Table 3. Band gap of some solids
Material	E_g (eV)
NiCr2O4	1.8
TiO2 (rutile)	3.0